Laboratory data

TiB2 (HV 0.05 (50 gf load)) by measurement -> Vickers hardness 3400 kgf/mm²
Cu (film, electrodeposited, acid electrolyte with hardening additive, dislocation density 2.1e11 cm-2) by measurement -> Vickers hardness 230 kgf/mm²
AuGa2 by measurement -> Vickers hardness 75 kgf/mm²
CdTe (300 K) by measurement -> Vickers hardness 50 kgf/mm²
TiC (ceramic, load 0.5 kg, hot-pressed, 298 K) by measurement -> Vickers hardness 2660 kgf/mm²
Al (298 K) by measurement -> Vickers hardness 24 kgf/mm²
CrN (film, approximate, hard coating) by measurement -> Vickers hardness 1800 kgf/mm²
C (polycrystal, diamond, sintered) by measurement -> Vickers hardness 7000 kgf/mm²
Ca10(PO4)6(OH)2 (ceramic, hydroxyapatite) by measurement -> Vickers hardness 600 kgf/mm²
Pt0.901Au0.099 (annealed) by measurement -> Vickers hardness 100 kgf/mm²
Zn (load-corrected true hardness) by measurement -> Vickers hardness 33 kgf/mm²
W (bcc, HV 30, 673 K) by measurement -> Vickers hardness 240 kgf/mm²
Pd (polycrystal, annealed, commercial purity) by measurement -> Vickers hardness 40 kgf/mm²
Cu12As4S13 (tennantite) by measurement -> Vickers hardness 338 kgf/mm²
Sb by measurement -> Vickers hardness 89 kgf/mm²
SiO2 (quartz, microhardness) by measurement -> Vickers hardness 1080 kgf/mm²
Pt (99.9% purity, 1173 K) by measurement -> Vickers hardness 23 kgf/mm²
PbAgAsS3 (P21/c, marrite) by measurement -> Vickers hardness 168 kgf/mm²
LaB6 (cubic) by measurement -> Vickers hardness 2770 kgf/mm²
NbN (HV 0.05 (50 gf load)) by measurement -> Vickers hardness 1400 kgf/mm²
Pt0.826Rh0.174 (annealed; 10% Rh, taken as weight percent) by measurement -> Vickers hardness 75 kgf/mm²
Zr75Cu19Al6 (amorphous, film) by measurement -> Vickers hardness 751 kgf/mm²
TiN (film, cubic, HV 0.005, 3.1 um PACVD coating on WC-Co) by measurement -> Vickers hardness 2180 kgf/mm²
PuAl4 (Imma, UAl4 type) by measurement -> Vickers hardness 400 kgf/mm²